As measured, Fe (K1, 298 K) is found to have a magnetic anisotropy constant of 0.048 MJ/m³.
As measured, Y2Fe17 (4.2 K) is found to have a magnetic anisotropy constant of -2.5 MJ/m³.
As measured, Gd (uniaxial, 298 K) is found to have a magnetic anisotropy constant of 0.013 MJ/m³.
LaCo5 (P6/mmm, CaCu5 type) was studied experimentally, and its magnetic anisotropy constant equals 6.3 MJ/m³.
As measured, SrFe12O19 (M-ferrite, 298 K) is found to have a magnetic anisotropy constant of 0.35 MJ/m³.
As measured, BaFe12O19 (293 K) is found to have a magnetic anisotropy constant of 0.32 MJ/m³.
CuFe2O4 (Fd-3m, spinel, K1, 293 K) was studied experimentally, and its magnetic anisotropy constant equals -0.0065 MJ/m³.
As measured, Tb (uniaxial Ku1, 4.2 K) is found to have a magnetic anisotropy constant of -56.5 MJ/m³.
Mn1.5Ga (P4/mmm, film, L10, perpendicular, epitaxial on GaAs(001), highest of growth series, 298 K) was studied experimentally, and its magnetic anisotropy constant equals 2.17 MJ/m³.
SrFe12O19 (M-type hexagonal ferrite, flame-fusion crystal, SrO:Fe2O3 1:6.3, 5% Fe2+) was studied experimentally, and its magnetic anisotropy constant equals 0.35 MJ/m³.
Fe0.94Co0.06 (Im-3m, film, bcc, 12 nm epitaxial film on GaAs(001), as-deposited) was studied experimentally, and its magnetic anisotropy constant equals 0.0351 MJ/m³.
Co1.1Fe1.9O4 (spinel, K1, 293 K) was studied experimentally, and its magnetic anisotropy constant equals 0.18 MJ/m³.
Fe3O4 (spinel, 293 K) was studied experimentally, and its magnetic anisotropy constant equals -0.011 MJ/m³.
As measured, Ni (cubic, 298 K) is found to have a magnetic anisotropy constant of -0.005 MJ/m³.
MnBi (P63/mmc, film, NiAs-type low-temperature phase, c-axis textured film, composition Mn52Bi48) was studied experimentally, and its magnetic anisotropy constant equals 1.4 MJ/m³.
As measured, Co (P63/mmc, hcp, 0 K) is found to have a magnetic anisotropy constant of 0.67 MJ/m³.
As measured, Fe0.861Si0.139 (K1, 298 K) is found to have a magnetic anisotropy constant of 0.017 MJ/m³.
Gd22Tb4Fe74 (amorphous, film, uniaxial anisotropy constant Ku) was studied experimentally, and its magnetic anisotropy constant equals 0.04 MJ/m³.
As measured, Co (uniaxial first-order constant Ku1) is found to have a magnetic anisotropy constant of 0.41 MJ/m³.
Fe14Pr2B (K1, 300 K) was studied experimentally, and its magnetic anisotropy constant equals 4.5 MJ/m³.
Fe0.40Ni0.15Pt0.45 (P4/mmm, film, L1_0, 298 K) was studied experimentally, and its magnetic anisotropy constant equals 2.6 MJ/m³.
As measured, Fe0.1Ni0.9 (fcc, K1; nominal composition, 287 K) is found to have a magnetic anisotropy constant of -0.00072 MJ/m³.
Mn0.42Zn0.43Fe2.15O4 (295 K) was studied experimentally, and its magnetic anisotropy constant equals 0.0002 MJ/m³.
As measured, Y3Fe4.98Si0.02O12 (garnet, 293 K) is found to have a magnetic anisotropy constant of -0.000446 MJ/m³.